Values from experiment

Task: give the experimental result for LaMgAl11O19 (ceramic).
Answer: linear thermal expansion coefficient 9.5 10⁻⁶/K

Q: What linear thermal expansion coefficient has been measured for Al6Si2O13 (ceramic, mullite, bulk density 2.82 g/cm3, 298 to 773 K)?
A: 4.2 10⁻⁶/K.

Q: What linear thermal expansion coefficient has been measured for TiC?
A: 7.2 10⁻⁶/K.

Task: give the experimental result for Fe (99.9+% purity, 293 K).
Answer: linear thermal expansion coefficient 12 10⁻⁶/K

Q: What linear thermal expansion coefficient has been measured for Al (polycrystal, commercial purity 1100-O, annealed, 294 K)?
A: 23 10⁻⁶/K.

Q: What linear thermal expansion coefficient has been measured for SiO2 (cristobalite, mean linear coefficient, 1273 to 1573 K)?
A: -1.7 10⁻⁶/K.

Task: give the experimental result for La2NiO4 (Ruddlesden-Popper, 1073 K).
Answer: linear thermal expansion coefficient 13 10⁻⁶/K

Q: What linear thermal expansion coefficient has been measured for Nb2SnC (along c)?
A: 14 10⁻⁶/K.